Reported measurements

[experimental] Fe (treated as isotropic solid): Poisson's ratio = 0.291
[experimental] B4C (approximate value, 298 K): Poisson's ratio = 0.21
[experimental] Al (bulk): Poisson's ratio = 0.34
[experimental] Be: Poisson's ratio = 0.06
[experimental] LiF (adiabatic, Hill average of single-crystal elastic constants, 298 K): Poisson's ratio = 0.215
[experimental] UO2 (Fm-3m, fluorite): Poisson's ratio = 0.3
[experimental] YS (Fm-3m, polycrystal, NaCl type): Poisson's ratio = 0.284
[experimental] ZrO2 (polycrystal, 298 K): Poisson's ratio = 0.26
[experimental] Mg2SiO4 (Pnma, olivine, Hill average from single-crystal elastic constants, 298 K): Poisson's ratio = 0.239
[experimental] Si (film, polysilicon, polycrystalline film): Poisson's ratio = 0.19
[experimental] Si3N4 (298 K): Poisson's ratio = 0.24
[experimental] SiC (chemical vapour deposited): Poisson's ratio = 0.2
[experimental] Cu (approximate): Poisson's ratio = 0.34
[experimental] W (polycrystal, 298 K): Poisson's ratio = 0.3
[experimental] ZrSiO4 (ceramic, zircon, ceramic body): Poisson's ratio = 0.35
[experimental] Zn: Poisson's ratio = 0.27